composition, source, nanoindentation hardness [GPa]
"(ZrO2)0.92(Y2O3)0.08 (ceramic, cubic, 98% dense, microwave sintered)", lab-measured, 13.2
"Cu3Al2 (polycrystal, δ, 500 mN load)", lab-measured, 7.33
VN (film), lab-measured, 23.7
"LiMn2O4 (polycrystal, commercial cathode particles)", lab-measured, 6.95
"C (amorphous, film, diamond-like carbon, FCVA deposited, -50 V DC bias, approximate, 300 uN load)", lab-measured, 50
"Ga2O3 (C2/m, (010) face, β, average over loads)", lab-measured, 12.3
"HgSe (film, (211) face)", lab-measured, 0.56
"Ti0.65Cr0.35N (film, vacuum-arc coating, 1.0 kV pulsed bias)", lab-measured, 32.2
"SiC (ceramic, commercial grade SA)", lab-measured, 30.8
"In2O3 (film, crystallised by plasma bombardment at -800 V bias, on glass, 30 nm indentation depth, 298 K)", lab-measured, 12.96
"Al2O3 (R-3c, α, untreated blank sample, before deuterium charging)", lab-measured, 21.43
"SiC (film, 3C, polycrystalline film on Si)", lab-measured, 33.5
"CrN (film, nanocrystalline arc-PVD coating on steel, 298 K)", lab-measured, 22.45
Cu, lab-measured, 1.7
"TiN (film, patterned coating, 298 K)", lab-measured, 16.01
"Mo2N (film, fcc, sputtered film about 2 um thick)", lab-measured, 25.36
"Bi3Se2Te (film, 200 nm nanocrystalline PLD film, grown at 6.5e-1 Torr He)", lab-measured, 5.8
"SiO2 (quartz, impurity grains embedded in geopolymer matrix, 298 K)", lab-measured, 14
"Au (film, electrodeposit from sulfite bath with hardening additive, about 30 nm grains, nanopores, 298 K)", lab-measured, 2.2
"Al2O3 (amorphous, film, approximate, at shallow indentation depth, strong indentation size effect, sputtered film, 298 K)", lab-measured, 15
"Cr0.57Al0.43N (film, magnetron sputtered coating)", lab-measured, 19.8
"Si (amorphous, film, hydrogenated a-Si:H, Si-implanted 1e15 cm-2)", lab-measured, 9.4
"TiO2 (film, ion-beam sputtered, 150 nm on fused silica)", lab-measured, 11
"SiC (amorphous, film, 7 um laser-deposited film on Si(100), grown at 700 C, 20 mN load, about 8% oxygen contamination)", lab-measured, 42.6